Task: give the experimental result for SmMn2Si2.
Answer: Curie-Weiss temperature 301 K

Q: What Curie-Weiss temperature has been measured for AmO2 (Fm-3m, CaF2 type)?
A: -41 K.

Task: give the experimental result for Cr2O5.
Answer: Curie-Weiss temperature -140 K

Q: What Curie-Weiss temperature has been measured for Ge0.9Mn0.1Te?
A: 44 K.